Experimental results

K2PtCl6 (powder, 2p3/2, relative to vacuum, charging-corrected with C 1s = 290.0 eV, for K) by measurement -> core-level binding energy 298.3 eV
Ti (2s, for Ti) by measurement -> core-level binding energy 560.9 eV